- FeTe0.8S0.2 (polycrystal, onset, exposed to air 110 days): superconducting temperature (measured) 10.2 K
- Bi2.1Sr1.9CaCu2O8.23 (ceramic, Bi-2212): superconducting temperature (measured) 66 K
- Au0.25Sb0.75 (Pm-3m, simple cubic, metastable phase): superconducting temperature (measured) 6.7 K
- YBa2Cu3O7 (slightly oxygen deficient): superconducting temperature (measured) 90 K
- Cr3Ru: superconducting temperature (measured) 3.3 K
- NbSn2: superconducting temperature (measured) 2.65 K
- FeSe (film, approximate): superconducting temperature (measured) 9.3 K
- Y0.2Dy0.8Ba2Cu3O7 (ceramic, approximate onset, oxygen content 7-delta not determined): superconducting temperature (measured) 90 K
- Ti0.95Mo0.05 (polycrystal, α'' martensite, quenched then compressively deformed): superconducting temperature (measured) 3.2 K
- MnU6 (MnU6 type): superconducting temperature (measured) 2.32 K
- V3Au (Pm-3n, A15, highest reported, composition may deviate from 3:1): superconducting temperature (measured) 3.2 K
- YNi2B2C: superconducting temperature (measured) 17 K
- FeSe0.5Te0.5 (film, epitaxial, biaxial compressive strain): superconducting temperature (measured) 21 K
- Ta22Nb24Hf21Zr23Ti10 (bcc, arc melted, nominal composition): superconducting temperature (measured) 6.2 K
- TlBa1.25La0.75CuO5: superconducting temperature (measured) 57 K
- Hg (solid, isotopically altered, mean atomic mass 199.5): superconducting temperature (measured) 4.185 K
- La1.85Sr0.15Cu0.975Zn0.025O4 (resistive midpoint, nominal oxygen content): superconducting temperature (measured) 15 K
- LuC2 (I4/mmm, CaC2 type, body-centered tetragonal): superconducting temperature (measured) 3.33 K
- TlBa2Ca3Cu4O11 (Tl-1224, optimally doped): superconducting temperature (measured) 128 K
- Ge0.29Nb0.71 (Pm-3n, A15): superconducting temperature (measured) 6 K
- Tl2Ba2CaCu2O8 (onset): superconducting temperature (measured) 116 K
- AuGa: superconducting temperature (measured) 1.2 K
- Mo3Pt (Pm-3n, A15): superconducting temperature (measured) 4.6 K
- HgBa2CaCu2O6 (Hg1212, with unspecified excess oxygen delta): superconducting temperature (measured) 127 K